By experiment, one obtains for Tl2Ba2CaCu2O8 (Tl-2212) a unit cell of a = 3.853 Å, c = 29.342 Å.